Reported measurements

Ag (at 10000 nm, 293 K) by measurement -> extinction coefficient 71.9